The band gap of CoAl is 0 eV, as it is metallic. UAu2Al has no band gap: it is a metal. AlP is a semiconductor with a band gap of 2.45 eV. ZrAl has a band gap of 0 eV. It is a metal.